formula	heat capacity (measured) [J/(mol K)]
WOCl4 (I4, 298.15 K)	146
Si (300 K)	20
S (rhombic)	24
BN (F-43m, cubic (zincblende), 300 K)	16
Fe3Al2Si3O12 (almandine, 298 K)	350
B (β-rhombohedral, 298 K)	11
Pu (298 K)	32
Cu2O	64
Sb (rhombohedral)	25
Ir (pure, mean over range, 291 to 373 K)	26
Mn (mean over 0-100 °C, 273 to 373 K)	26
Ge (mean over 0 to 100 C, 273 to 373 K)	22